Experimental results

## CsNiF3 (P63/mmc, 2H, 3-D ordering)
Experimental results
Néel temperature: 2.6 K

## RbO2 (CaC2 type)
Experimental results
Néel temperature: 15 K

## CoO (fcc cation lattice)
Experimental results
Néel temperature: 291 K

## CuF2 (canted, weak ferromagnet)
Experimental results
Néel temperature: 69 K